Measured properties

| compound | unit cell, experimental |
|---|---|
| TbRh1.1Sn3.6 (phase III, face-centred cubic) | a = 13.774 Å |
| Rb2Mo6Se6 (P63/m) | a = 9.26 Å |
| V26Fe44Si30 (P41212, D) | c = 8.646 Å |
| Cs0.3V3O7 (P63/m) | a = 14.36 Å, c = 3.611 Å |
| BiFeO3 (R3c, rhombohedral R3c perovskite, hexagonal axes, 298 K) | a = 5.58 Å, c = 13.9 Å |
| Co3Ta (α, fcc) | a = 3.647 Å |
| K9In9GeSb22 (triclinic) | a = 11.62 Å, b = 13.04 Å, c = 11.27 Å |
| AuPb2BiTe2S3 (buckhornite) | b = 12.245 Å |